{"formula": "NbSe3Cl (monoclinic)", "source": "measured", "monoclinic angle β [°]": 95}